Some typical values of the energy gap are 3.3 eV for CdLa2O2Se2 and 0 eV for LaSi5.